Measured properties

By experiment, one obtains for CoCr0.8Fe1.2O4 (Fd-3m, spinel, A site, approximate, for Fe, 300 K) a hyperfine field of 40 T.
Measurements on Ho2Co7B3 (Co 2c site, for Co, 4.2 K) yield a hyperfine field of 13.5 T.
By experiment, one obtains for PrBa2Cu3O7 (Cu(2) site, for Cu, 1.2 K) a hyperfine field of 6.7 T.
By experiment, one obtains for BaCr2Fe10O19 (P63/mmc, magnetoplumbite, 4f1 site, for Fe, 298 K) a hyperfine field of 47.2 T.
Measurements on CuFe2S3 (orthorhombic (cubanite), tetrahedral Fe2.5+, for Fe, 298 K) yield a hyperfine field of 33.1 T.
By experiment, one obtains for Fe0.545Cr0.455 (bcc, average field, annealed at 1173 K, for Fe) a hyperfine field of 23.5 T.
Measurements on Ba(Fe0.77Ru0.23)2As2 (internal field at As site in antiferromagnetic state, for As, 2 K) yield a hyperfine field of 0.7 T.
By experiment, one obtains for Fe2O3 (R-3c, hematite, natural hematite in claystone, 1.1 m depth, for Fe) a hyperfine field of 50.7 T.